composition & method & heat of adsorption [kcal/mol] \\
\hline
Ta (film, evaporated film, initial heat at zero coverage, for H2, 298 K) & experiment & 45 \\